Experiment gives W (1473 K) a Poisson's ratio of 0.3. Experiments find that AlN (crystalline form, bulk value) has a Poisson's ratio of 0.25.